Values from experiment

Tl2CaBa2Cu2O8 (zero resistivity) was studied experimentally, and its superconducting temperature equals 110 K.
As measured, Nb3Ir (amorphous, film, maximum value, totally amorphized by ion irradiation) is found to have a superconducting temperature of 5.7 K.
As measured, Ti0.5Nb0.5 (bcc, quenched alloy, approximate value) is found to have a superconducting temperature of 9.9 K.
As measured, NiBi (half of normal resistance lost) is found to have a superconducting temperature of 4.2 K.
SmBa2Cu3O7 (transition midpoint) was studied experimentally, and its superconducting temperature equals 93.5 K.
As measured, C (film, 6.6e+20 carriers per cm³, diamond, B-doped, 1.2e21 B/cm3 by SIMS, (111) homoepitaxial, approximate) is found to have a superconducting temperature of 1.1 K.
As measured, YBa2Cu3O7 (orthorhombic, approximate, gettered anneal, uniform oxygen content) is found to have a superconducting temperature of 90 K.
As measured, NbTi (Im-3m, A2) is found to have a superconducting temperature of 9.3 K.
Be30Zr70 (amorphous, metallic glass) was studied experimentally, and its superconducting temperature equals 2.8 K.
As measured, YBa2Cu3O7 (approximate maximum, oxygen-deficient O7-x) is found to have a superconducting temperature of 93 K.
As measured, LaFeAsO0.918F0.082 (polycrystal) is found to have a superconducting temperature of 29 K.
As measured, Ba2YCu3O7 (orthorhombic 1-2-3 perovskite, transition midpoint; oxygen content printed as 6+x, O7 nominal) is found to have a superconducting temperature of 94 K.
Al (99.996% purity) was studied experimentally, and its superconducting temperature equals 1.175 K.
As measured, Nb0.4Ta0.6C (Fm-3m, NaCl type) is found to have a superconducting temperature of 11.8 K.
As measured, LaOs4P12 (Im-3, filled skutterudite) is found to have a superconducting temperature of 1.82 K.
Bi1.6Pb0.4Sr2CaCu2O8 (2212, oxygen content unspecified (Oy)) was studied experimentally, and its superconducting temperature equals 85 K.